Values from experiment

| compound | Néel temperature [K], lab-measured |
|---|---|
| K2FeO4 | 5 |
| BiCrO3 | 110 |
| Cu0.5In0.5Cr2S4 | 26 |
| Nd3Ga5O12 (Ia-3d, garnet) | 0.52 |
| CeAl2 (Fd-3m, cubic Laves, modulated antiferromagnetic structure) | 3.8 |
| Tb0.834Y0.166 | 202 |
| GdBa2Cu3O6.75 (ordering of Gd 4f spins) | 2.2 |
| Mn3.28Pt0.72 | 525 |